Measured properties

FeSO4(H2O) (szomolnokite, 298 K) by measurement -> density 2.97 g/cm³
NH4Cl (solid, 280 K) by measurement -> density 1.531 g/cm³
Sb (cast) by measurement -> density 6.7 g/cm³
CuTmPbS3 (orthorhombic, calculated from X-ray cell) by measurement -> density 6.973 g/cm³
YBa2Cu3O6 (tetragonal oxygen-defect perovskite, X-ray density from cell) by measurement -> density 6.19 g/cm³
SiO2 (crystalline) by measurement -> density 2.65 g/cm³
CaCO3 (Pnma, aragonite, specific gravity of mineral) by measurement -> density 2.93 g/cm³
MnAl2Si2O6(OH)4 (carpholite, listed as specific gravity) by measurement -> density 2.93 g/cm³
La4Ge3Se4S8 (rhombohedral, calculated from X-ray cell) by measurement -> density 4.922 g/cm³
CaMgAsO4OH (P212121, adelite, calculated from X-ray cell) by measurement -> density 3.79 g/cm³
ZnS (F-43m, sphalerite) by measurement -> density 4.096 g/cm³
K0.70Sn2.70Bi11.30Se20 (monoclinic, calculated from X-ray cell) by measurement -> density 7.013 g/cm³